{"formula": "BaTiO3 (optical absorption)", "source": "measured", "optical gap [eV]": 3.2}
{"formula": "CuInSe2 (film, bulk of device-grade film)", "source": "measured", "optical gap [eV]": 1.0}
{"formula": "CuBi2O4 (film, tetragonal, direct, approximate, micro-textured film, UV-vis Tauc plot)", "source": "measured", "optical gap [eV]": 1.8}
{"formula": "IrAs2 (direct, approximate, 300 K)", "source": "measured", "optical gap [eV]": 1.0}